Experimental results

Researchers measured NpAsTe (P4/nmm, ZrSiS type) and found that its magnetic order is ferromagnetic.
When Co2CrAl is measured, the magnetic order is ferromagnetic.
Researchers measured Y3Fe4AlO12 and found that its magnetic order is ferrimagnetic.
When LaFeO3 (weak ferromagnetism from antisymmetric exchange) is measured, the magnetic order is antiferromagnetic.
Researchers measured Pr0.5Sr0.5MnO3 (sample quenched rapidly in water, 4.2 K) and found that its magnetic order is ferromagnetic.
Researchers measured MnNi and found that its magnetic order is antiferromagnetic.
When GdMo6S8 (R-3, Chevrel phase, rhombohedral) is measured, the magnetic order is antiferromagnetic.
When La2MnCoO6 (perovskite) is measured, the magnetic order is ferromagnetic.
When MnSe2 (Pa-3, cubic) is measured, the magnetic order is antiferromagnetic.
Researchers measured La0.5Ca0.5MnO3 (CE-type, charge-ordered insulator below about 160 K) and found that its magnetic order is antiferromagnetic.
When Fe0.5Cu0.5 (polycrystal, fcc, nanocrystalline, mechanically alloyed metastable solid solution) is measured, the magnetic order is ferromagnetic.
Researchers measured GdCl3 and found that its magnetic order is ferromagnetic.